Measured properties

As (α gray metal, 298 K) by measurement -> standard entropy 8.4 cal/(mol K)
Fe2N (298 K) by measurement -> standard entropy 24 cal/(mol K)